Values from experiment

[measured] Ta2O5 (film, solid (dense) thin film): Young's modulus = 117 GPa
[measured] Al2O3 (crystals): Young's modulus = 380 GPa